Reported measurements

SiC (298 K) | lab-measured | Debye temperature 1200 K
LiF (300 K) | lab-measured | Debye temperature 630 K
Zn (low-temperature limit, calorimetric) | lab-measured | Debye temperature 310 K
K (Im-3m, bcc) | lab-measured | Debye temperature 90 K
Kr (solid, at T about half the Debye temperature, calorimetric) | lab-measured | Debye temperature 60 K
Dy (α', at 0 K, calorimetric) | lab-measured | Debye temperature 192 K
TlSr2Ca0.5Pr0.5Cu2O7 (ceramic, 1212, minor 1201 phase present, elastic, 80 K) | lab-measured | Debye temperature 282 K
NbC0.908 (calorimetric) | lab-measured | Debye temperature 555 K
SiC (calorimetric) | lab-measured | Debye temperature 1130 K
NaI (Fm-3m, NaCl structure, from elastic constants, zero pressure, elastic) | lab-measured | Debye temperature 156.1 K
Tl (calorimetric) | lab-measured | Debye temperature 89 K
Si (approximate, fit to specific heat, calorimetric) | lab-measured | Debye temperature 658 K